Laboratory data

formula & method & refractive index \\
\hline
NaCl (approximate, over visible range) & experiment & 1.5 \\
K2Cr2O7 (at 589 nm, lopezite, middle principal value) & experiment & 1.732 \\
AgI (at 589 nm, hexagonal, in the basal plane, 298 K) & experiment & 2.21 \\
CoSO4(H2O)7 (at 589 nm, bieberite, single listed value) & experiment & 1.483 \\
Ca6Si2O7(OH)6 (at 589 nm, tricalcium silicate hydrate, greatest principal value) & experiment & 1.597 \\
Fe2(SO4)3(H2O)9 (at 589 nm, greatest principal value) & experiment & 1.572 \\
Si (Fd-3m, diamond, varies with frequency) & experiment & 3.42 \\
ZnSO4 (at 589 nm, zincosite, single value) & experiment & 1.669 \\
MgAl6O10 (Fd-3m, at 589 nm, spinel, synthetic) & experiment & 1.7266 \\
NH4H2PO4 (at 546 nm, in the basal plane) & experiment & 1.52 \\
NaF (visible) & experiment & 1.326 \\
ZnO (film, at 632.8 nm, RF-sputtered film, 298 K) & experiment & 1.95 \\